Laboratory data

Task: give the experimental result for Eu (cI).
Answer: heat of fusion 9.21 kJ/mol

Task: give the experimental result for Li2CO3.
Answer: heat of fusion 41 kJ/mol

Q: What heat of fusion has been measured for K2CO3 (monoclinic)?
A: 27.9 kJ/mol.

Task: give the experimental result for PCl3.
Answer: heat of fusion 7.1 kJ/mol

Task: give the experimental result for Fe3C.
Answer: heat of fusion 51.59 kJ/mol

Task: give the experimental result for Tl2Si2S5.
Answer: heat of fusion 51.6 kJ/mol

Task: give the experimental result for Ca (enthalpy term of linear free energy of melting).
Answer: heat of fusion 8.54 kJ/mol

Task: give the experimental result for K2O2.
Answer: heat of fusion 20.5 kJ/mol

Task: give the experimental result for FeF2.
Answer: heat of fusion 52 kJ/mol

Task: give the experimental result for Sb.
Answer: heat of fusion 19.96 kJ/mol

Q: What heat of fusion has been measured for HgI2?
A: 18.8 kJ/mol.

Task: give the experimental result for FeO.
Answer: heat of fusion 30.96 kJ/mol

Q: What heat of fusion has been measured for HBO2 (γ)?
A: 14.3 kJ/mol.

Task: give the experimental result for Mg2Si.
Answer: heat of fusion 97.9 kJ/mol

Task: give the experimental result for KSCN.
Answer: heat of fusion 10 kJ/mol

Task: give the experimental result for PuF3.
Answer: heat of fusion 59.8 kJ/mol